Values from experiment

[measured] KF (Fm-3m, 300 K): linear thermal expansion coefficient = 31 10⁻⁶/K
[measured] La2NiO4 (Ruddlesden-Popper, oxygen excess, O4+delta): linear thermal expansion coefficient = 13 10⁻⁶/K